Laboratory data

- ScH3 (hexagonal (hcp metal sublattice)): unit cell (experimental) a = 3.39 Å, c = 6.1 Å
- Ni0.57V0.43 (Fm-3m, A1, solid solution limit): unit cell (experimental) a = 3.625 Å
- Tb5Si3Ge (powder, Gd5Si4 type): unit cell (experimental) a = 7.441 Å, b = 14.65 Å, c = 7.723 Å
- Sn (β (white tin, tetragonal), 298 K): unit cell (experimental) a = 5.832 Å, c = 3.181 Å
- Ca2MgNi9 (R-3m, PuNi3 type): unit cell (experimental) a = 4.955 Å, c = 23.911 Å
- LiMnPO4 (lithiophyllite): unit cell (experimental) a = 6.05 Å, c = 4.71 Å
- Th(MoO4)2 (β (orthorhombic, low-temperature)): unit cell (experimental) b = 10.22 Å
- MoBe2 (P63/mmc, MgZn2 type): unit cell (experimental) a = 4.442 Å, c = 7.356 Å
- ThU3(PO4)4P2O7 (powder): unit cell (experimental) a = 12.705 Å, b = 10.334 Å, c = 6.996 Å
- TiS2 (P-3m1, 1T): unit cell (experimental) a = 3.4 Å, c = 5.7 Å
- PbAs2S4: unit cell (experimental) a = 19.56 Å, b = 7.911 Å, c = 4.181 Å
- V3Ge (Pm-3n, Cr3Si type): unit cell (experimental) a = 4.783 Å